As measured, NdAlO3 (powder, Curie-Weiss fit 325-550 K, for Nd) is found to have an effective paramagnetic moment of 3.87 μB. As measured, EuZn (Pm-3m, CsCl type, for Eu) is found to have an effective paramagnetic moment of 7.82 μB. As measured, Co0.1Mg0.9Al2O4 (Fd-3m, spinel, quenched from 1473 K, for Co) is found to have an effective paramagnetic moment of 4.67 μB. As measured, EuY2S4 (I-43d, Th3P4 type, for Eu) is found to have an effective paramagnetic moment of 6.9 μB. NdB6 (for Nd) was studied experimentally, and its effective paramagnetic moment equals 3.63 μB. K2Mo(NCS)6 (for Mo) was studied experimentally, and its effective paramagnetic moment equals 3.02 μB. CrF2AsF5 (for Cr) was studied experimentally, and its effective paramagnetic moment equals 4.68 μB. As measured, DyNi2B2C (for Dy) is found to have an effective paramagnetic moment of 10.4 μB. As measured, FeSi (P213, B20 (FeSi type), for Fe) is found to have an effective paramagnetic moment of 2.65 μB. CdCr2O4 (spinel, approximate, for Cr) was studied experimentally, and its effective paramagnetic moment equals 3.7 μB. As measured, Gd0.9Rh4Sb10.2Sn1.8 (Im-3, filled skutterudite, for Gd, 100 to 200 K) is found to have an effective paramagnetic moment of 8.5 μB. As measured, PrCuSi (P6/mmm, AlB2 type, for Pr) is found to have an effective paramagnetic moment of 3.39 μB. As measured, WCl5 (for W, 298 K) is found to have an effective paramagnetic moment of 1 μB. As measured, ZnFeF5(H2O)7 (Fe3+, fit 2.5-50 K, for Fe) is found to have an effective paramagnetic moment of 5.94 μB. As measured, YbFe4P12 (Im-3, filled skutterudite, for Yb) is found to have an effective paramagnetic moment of 3.58 μB. Rh2MnSn (Fm-3m, L2_1 Heusler, for Mn) was studied experimentally, and its effective paramagnetic moment equals 4.83 μB. YbAlO3 (for Yb) was studied experimentally, and its effective paramagnetic moment equals 3.4 μB. As measured, Cs2OsBr6 (for Os, 298 K) is found to have an effective paramagnetic moment of 1.52 μB. SmFe2Al10 (apparent value at this temperature, approximate, for Sm, 298 K) was studied experimentally, and its effective paramagnetic moment equals 1.5 μB. RuO2 (from susceptibility, for Ru) was studied experimentally, and its effective paramagnetic moment equals 0.6 μB. As measured, OsF5 (no Weiss temperature given, for Os, 295.4 K) is found to have an effective paramagnetic moment of 2.31 μB. As measured, CeFe4P12 (Im-3, filled skutterudite, from room-temperature susceptibility, weakly temperature-dependent, per formula unit, for Ce, 298 K) is found to have an effective paramagnetic moment of 1.07 μB. SmI2 (for Sm) was studied experimentally, and its effective paramagnetic moment equals 3.52 μB. As measured, TbRhSn (Fe2P type, for Tb) is found to have an effective paramagnetic moment of 9.9 μB.